Values from experiment

Experiments find that FeAl2(SO4)4(H2O)22 (P2/m, at 589 nm, halotrichite, middle principal value) has a refractive index of 1.486. Experiment gives CaS2O3(H2O)6 (P-1, at 589 nm, triclinic, greatest principal value) a refractive index of 1.605. Experiments find that Ge33S67 (amorphous, film, at 632.8 nm, before light exposure) has a refractive index of 2.172. Experiment gives MnO(OH) (at 589 nm, feitknechtite (β), in the basal plane) a refractive index of 2.055. Experiment gives Cu2Al2(OH)4(AsO4)2(H2O) (at 589 nm, least principal value) a refractive index of 1.752. Experiments find that PbO (P4/nmm, at 671 nm, litharge, lithium line, along c) has a refractive index of 2.535. Experiments find that Al2(PO4)F2(OH)(H2O)7 (Fddd, at 589 nm, fluellite, natural, Pleystein, greatest principal value) has a refractive index of 1.506. Experiment gives HgI2 (at 589 nm, red, along c, 298 K) a refractive index of 2.455.